formula & method & elastic constant C12 [GPa] \\
\hline
LiF & experiment & 47.7 \\
Rb (Im-3m, bcc) & experiment & 2.44 \\
SrO (200 K) & experiment & 42 \\
NaNO2 (294 K) & experiment & 12.3 \\